Reported measurements

composition & method & hole mass [m_e] \\
\hline
CdTe (heavy holes, 300 K) & experiment & 1 \\
Cd3P2 (P42/nmc, tetragonal) & experiment & 0.5 \\
Bi0.92Sb0.08 (p-type, T-point holes, in the basal plane) & experiment & 0.12 \\
C16AsF5 (cyclotron mass at Fermi level, α2 orbit, stage 2 intercalated graphite, in the basal plane) & experiment & 0.18 \\
CdSe (P63mc, wurtzite, A valence band (Γ9), in the basal plane) & experiment & 0.45 \\
Ge (density-of-states, 300 K) & experiment & 0.31 \\
HgTe (Γ8 band, along [110], 4.2 K) & experiment & 0.406 \\
AlSb (F-43m, zincblende, conductivity, 300 K) & experiment & 0.4 \\
PbSe (Fm-3m, rock-salt, longitudinal) & experiment & 0.06 \\
InSb (F-43m, zinc blende, heavy holes) & experiment & 0.33 \\
PbSe (L valleys, band curvature mass, transverse, 298 K) & experiment & 0.047 \\
PbS (p-type, band edge, L-point ellipsoid, longitudinal, 1.2 to 4.2 K) & experiment & 0.105 \\
HgTe (heavy hole, along [111]) & experiment & 0.48 \\
GaP (density-of-states) & experiment & 0.5 \\
InSb (F-43m, zincblende, density-of-states, 300 K) & experiment & 0.4 \\
ZnSe (light holes) & experiment & 0.145 \\
Ge (Fd-3m, diamond, averaged, heavy holes) & experiment & 0.34 \\
ZnSnSb2 (valence band A) & experiment & 0.031 \\
Si (density-of-states, 4.2 K) & experiment & 0.591 \\
GaAs (F-43m, zincblende, conductivity, heavy holes, 300 K) & experiment & 0.5 \\
PbS (band edge, L valley, T <= 8 K, longitudinal) & experiment & 0.105 \\
Si (Fd-3m, diamond, heavy holes, 1.3 to 4.2 K) & experiment & 0.54 \\
Si (density-of-states, 200 K) & experiment & 1.03 \\
P (Cmce, black, principal component 1) & experiment & 0.17 \\